Table 8. Forbidden gap of some solids
Material	$E_g$ (eV)
cobalt digermanide	0
CeCo₂Si₂	0